Reported measurements

Q: What band gap has been measured for As2S3 (amorphous)?
A: 2.1 eV.

Task: give the experimental result for K3GeS3(OH)(H2O) (triclinic).
Answer: band gap 3.7 eV

Q: What band gap has been measured for CdSnO3 (perovskite)?
A: 3.0 eV.

Q: What band gap has been measured for In0.07Ga0.93As?
A: 1.4 eV.

Task: give the experimental result for ZnO (P63mc, zincite, direct, 300 K).
Answer: band gap 3.4 eV

Task: give the experimental result for CdS (direct, extrapolated to 0 K, 0 K).
Answer: band gap 2.6 eV

Q: What band gap has been measured for SnTe (β, cubic, direct at L, approximate, depends strongly on carrier concentration)?
A: 0.2 eV.

Q: What band gap has been measured for AlN (P63mc, wurtzite, direct, unstrained, 298 K)?
A: 6.2 eV.